Reported measurements

[experimental] Si: breakdown field = 0.29 MV/cm
[experimental] PbMg0.267Nb0.533Ti0.2O3 (film, 400 nm film, magnetron sputtered): breakdown field = 2 MV/cm
[experimental] AlN (ceramic, solid-phase sintered): breakdown field = 0.3 MV/cm
[experimental] Hf0.5Zr0.5O2 (film, 41.0 nm thick, TaN electrodes): breakdown field = 2.9 MV/cm